Values from experiment

ZrBe13 by measurement -> melting point 2200 K
Er by measurement -> melting point 1790 K
FeCo by measurement -> melting point 1708 K
KAg4I5 (P4332, α, cubic) by measurement -> melting point 526 K
Ba (bcc) by measurement -> melting point 1000 K
Gd2SiO5 by measurement -> melting point 2170 K
PuF6 by measurement -> melting point 325 K
AsF5 by measurement -> melting point 192.9 K
ZrF4 by measurement -> melting point 1176 K
Ac (fcc) by measurement -> melting point 1324 K
ZnAl2O4 by measurement -> melting point 2100 K
Ta (Im-3m, bcc (A2)) by measurement -> melting point 3287 K
HfI4 by measurement -> melting point 722 K
CuInSe2 by measurement -> melting point 1250 K
Se (trigonal) by measurement -> melting point 490 K
Mo4O11 (oP60, incongruent, to MoO2 and liquid) by measurement -> melting point 1091 K
H2O (ice, temperature on IPTS-68 scale) by measurement -> melting point 273.15 K
O2 (solid, triple point, at 0.00152 at) by measurement -> melting point 54.33 K
Tc (hcp) by measurement -> melting point 2500 K
BaCa(PO3)4 by measurement -> melting point 1153 K
Ni (commercially pure) by measurement -> melting point 1726 K
U (γ (bcc)) by measurement -> melting point 1405 K
CaTiO3 (perovskite) by measurement -> melting point 2241 K
POCl3 by measurement -> melting point 274.5 K